Reported measurements

Experiments find that Si (electron trap, electron-irradiated n-type, one of two divacancy levels, for divacancy) has a defect level below the conduction band of 0.39 eV.

Experiments find that CaF2 (2+ ground state, optical photoionization threshold, for Eu) has a defect level below the conduction band of 3.8 eV.

Experiment gives Si (donor, neutral Se pair (C-center), for Se pair) a defect level below the conduction band of 0.2 eV.

Experiments find that Si (As-implanted tail profile, annealed 1080 °C 10 s, for vacancy complex) has a defect level below the conduction band of 0.35 eV.

Experiment gives GaAs (acceptor, Cr d4/d3 level, optical threshold, semi-insulating sample, for Cr, 77 K) a defect level below the conduction band of 0.73 eV.

Experiments find that Si (acceptor, interstitial (uncertain), for Os) has a defect level below the conduction band of 0.22 eV.

Experiments find that Si (donor 0/+, interstitial, for V) has a defect level below the conduction band of 0.45 eV.

Experiment gives Si (donor (0/+), E75 level, tentative assignment, DLTS activation energy, for COH complex) a defect level below the conduction band of 0.13 eV.

Experiment gives GaAs (d4/d3 transition, Gibbs free energy, emission data extrapolated to 300 K, for Cr, 300 K) a defect level below the conduction band of 0.672 eV.

Experiments find that GaAs (Cr2+ to Cr3+ + electron in conduction band, optical threshold, semi-insulating, for Cr, 295 K) has a defect level below the conduction band of 0.68 eV.

Experiment gives Ge (donor, for Li) a defect level below the conduction band of 0.0099 eV.

Experiments find that Si (E centre, radiation-induced, for vacancy-phosphorus complex) has a defect level below the conduction band of 0.44 eV.

Experiments find that Ge (donor, optical ionisation energy, for As, 4.2 K) has a defect level below the conduction band of 0.014 eV.

Experiments find that SnO2 (P42/mnm, rutile, donor, for O vacancy) has a defect level below the conduction band of 0.03 eV.

Experiment gives ZnO (donor, interstitial, for Zn) a defect level below the conduction band of 0.05 eV.

Experiments find that Si (acceptor, (-/0) transition, interface defect, for Pb centre (dangling bond at Si(111)-SiO2 interface)) has a defect level below the conduction band of 0.3 eV.